CaAl3(PO4)(PO3OH)(OH)6 (crandallite, hexagonal axes) was studied experimentally, and its unit cell equals c = 16.196 Å.
As measured, U3Si (I4/mcm, body-centered tetragonal) is found to have a unit cell of a = 6.017 Å, c = 8.679 Å.
As measured, P4S7 (α) is found to have a unit cell of a = 8.895 Å, b = 17.44 Å, c = 6.779 Å.
Al2O3 (powder, δ, orthorhombic cell, minority phase in unmilled grains) was studied experimentally, and its unit cell equals a = 8.027 Å, b = 7.989 Å, c = 11.633 Å.
As measured, FeCl3 (R-3, BiI3 type) is found to have a unit cell of c = 17.44 Å.
SiC (α, wurtzite type) was studied experimentally, and its unit cell equals a = 3.081 Å, c = 5.039 Å.
As measured, CdBr2 is found to have a unit cell of a = 3.95 Å.
Eu5Sn3S12 was studied experimentally, and its unit cell equals a = 3.924 Å, b = 11.509 Å, c = 20.219 Å.
As measured, MnNiSb (F-43m, MgAgAs type) is found to have a unit cell of a = 5.915 Å.
ZrC (face-centred cubic) was studied experimentally, and its unit cell equals a = 4.685 Å.
Xe (Fm-3m, fcc) was studied experimentally, and its unit cell equals a = 6.18 Å.
YFe2 (Fd-3m, MgCu2 type) was studied experimentally, and its unit cell equals a = 7.35 Å.
EuRhO3 (orthorhombic) was studied experimentally, and its unit cell equals a = 5.298 Å, b = 5.761 Å, c = 7.68 Å.
As measured, BN (orthorhombic E-BN) is found to have a unit cell of a = 8.6 Å, b = 7.74 Å, c = 6.35 Å.
As measured, Bi2Sr2CuO6 (2201) is found to have a unit cell of c = 24.6 Å.
As measured, Cu2Se (berzelianite, cubic, 443 K) is found to have a unit cell of a = 5.85 Å.